Measured properties

Experiment gives Zn a Vickers hardness of 0.35 GPa.

Experiments find that Au (Fm-3m, fcc, Meyer hardness, 1.08 HV) has a Vickers hardness of 0.27 GPa.